Reported measurements

- Si3N4 (ceramic, HK0.05 load, pressureless sintered): Knoop hardness (measured) 1840 kgf/mm²
- B4C (100 g load, 298 K): Knoop hardness (measured) 3000 kgf/mm²
- GaSb (F-43m, zinc-blende): Knoop hardness (measured) 450 kgf/mm²
- BP (cubic, 298 K): Knoop hardness (measured) 3200 kgf/mm²